Eu8Ga16Ge30 (clathrate type I, 298 K) was studied experimentally, and its unit cell equals a = 10.689 Å. As measured, Na6Be2Al2Si16O39(OH)2(H2O)1.5 (leifite) is found to have a unit cell of a = 14.352 Å, c = 4.852 Å. As measured, FePd3 (Pm-3m, Cu3Au type) is found to have a unit cell of a = 3.855 Å. As measured, Cr3C2 is found to have a unit cell of a = 5.553 Å. As measured, Ti5Sb3 (orthorhombic oP32) is found to have a unit cell of b = 8.348 Å. As measured, Ti4O7 (γ, triclinic cell, 298 K) is found to have a unit cell of a = 5.604 Å. ZrSi2 (C49) was studied experimentally, and its unit cell equals a = 3.696 Å, b = 14.751 Å, c = 3.655 Å. TiO2 (I41/amd, anatase, 298 K) was studied experimentally, and its unit cell equals a = 3.786 Å. Zr0.8235Gd0.1765O1.91175 (Fm-3m, fluorite) was studied experimentally, and its unit cell equals a = 5.149 Å. As measured, NiP2 (NiP2 type, monoclinic) is found to have a unit cell of a = 6.367 Å. ErPdIn (P-62m, Fe2P type) was studied experimentally, and its unit cell equals a = 7.632 Å, c = 3.754 Å. As measured, Mn2(VO)(PO4)2(H2O) is found to have a unit cell of a = 8.957 Å, b = 8.806 Å, c = 9.329 Å. K2Ca5(SO4)6(H2O)1 (gorgeyite) was studied experimentally, and its unit cell equals c = 18.2 Å. Na0.95TaO2.95F0.05 (tetragonal bronze) was studied experimentally, and its unit cell equals a = 3.897 Å, c = 3.892 Å. In0.53Ga0.47As (F-43m, zinc blende, 300 K) was studied experimentally, and its unit cell equals a = 5.869 Å. CuCl2(H2O)2 (orthorhombic, 298 K) was studied experimentally, and its unit cell equals a = 7.38 Å, b = 8.04 Å, c = 3.72 Å. GeTe (cubic, 663 K) was studied experimentally, and its unit cell equals a = 5.98 Å. TmNiAl (P-62m, ZrNiAl type) was studied experimentally, and its unit cell equals a = 6.962 Å, c = 3.775 Å. Hf3SnC2 (P63/mmc) was studied experimentally, and its unit cell equals a = 3.32 Å, c = 19.61 Å. Mo45Ni32Ge23 was studied experimentally, and its unit cell equals a = 11.15 Å, c = 20.11 Å. Fe3Al (Fm-3m, D03) was studied experimentally, and its unit cell equals a = 5.793 Å. As measured, Mn(ClO4)2(H2O)6 (H4_11 type) is found to have a unit cell of a = 15.73 Å, c = 5.31 Å. LaMg2Ni (MgCuAl2 type) was studied experimentally, and its unit cell equals a = 4.223 Å, b = 10.303 Å, c = 8.36 Å. Rh0.50Re0.50 (P63/mmc, hcp, prepared in Ar at 550 C) was studied experimentally, and its unit cell equals a = 2.727 Å, c = 4.352 Å.